Pb3O4 possesses a band gap of 2.14 eV. PbTe exhibits a band gap of about 0.31 eV.